ZnO (P63mc, film, wurtzite, E1, single-layer nanocrystalline film) was studied experimentally, and its zone-centre TO phonon equals 413.1 cm⁻¹. As measured, InP (zincblende) is found to have a zone-centre TO phonon of 304 cm⁻¹.